[measured] LaAlO3 (perovskite, pseudo-cubic cell, 298 K): unit cell = a = 3.79 Å
[measured] Na3P (P63/mmc, Na3As type): unit cell = a = 4.98 Å, c = 8.8 Å
[measured] KCrF3 (tetragonal perovskite): unit cell = a = 4.27 Å, c = 4.02 Å
[measured] Mn2P (P-62m, Fe2P type): unit cell = a = 6.08 Å, c = 3.46 Å
[measured] BaZrO3 (cubic): unit cell = a = 4.19 Å
[measured] ZrFe2 (Fd-3m, polycrystal, C15 Laves): unit cell = a = 7.07 Å
[measured] Ba10Zn8Fe72O126 (R-3m): unit cell = c = 243.98 Å
[measured] Cd3(PO4)2: unit cell = a = 8.66 Å, b = 10.33 Å, c = 8.31 Å
[measured] Tl2Ba2Ca3Cu4O12: unit cell = a = 3.87 Å, c = 42 Å
[measured] Al5BO9 (298 K): unit cell = a = 5.67 Å, b = 15 Å, c = 7.69 Å
[measured] CdSnO3 (perovskite, distorted perovskite, multiple cell): unit cell = a = 7.8 Å, b = 7.8 Å, c = 7.8 Å
[measured] HfRuP (P-62m, ordered Fe2P type): unit cell = a = 6.41 Å, c = 3.75 Å
[measured] (NH4)2Zr(S2O7)3(H2SO4): unit cell = a = 7.75 Å, b = 11.26 Å, c = 13.76 Å
[measured] Er2Ni21.8B6.3 (Fm-3m, 298 K): unit cell = a = 10.64 Å
[measured] TbB4 (P4/mbm, ThB4 type): unit cell = a = 7.12 Å, c = 4.04 Å
[measured] TiAl3 (tetragonal): unit cell = c = 8.6 Å
[measured] Bi6Zn2Ta4O21 (β, low-temperature form (L-BZT)): unit cell = a = 13.15 Å, b = 7.59 Å, c = 12.13 Å
[measured] PbF2 (orthorhombic, C23 type): unit cell = a = 3.89 Å, b = 6.43 Å, c = 7.63 Å
[measured] UOSe (P4/nmm, PbFCl type): unit cell = a = 3.9 Å
[measured] K0.99Nb0.54Fe0.46As0.99O5 (powder, KTP type): unit cell = a = 10.9 Å, b = 13.29 Å, c = 6.63 Å
[measured] Eu3O4 (CaFe2O4 type): unit cell = a = 10.09 Å, b = 12.05 Å, c = 3.5 Å
[measured] CoSi2 (cubic): unit cell = a = 5.37 Å
[measured] K2Te(S2O3)2 (monoclinic): unit cell = a = 11.2 Å, b = 5.54 Å, c = 16.6 Å
[measured] Be3P2 (α): unit cell = a = 10.15 Å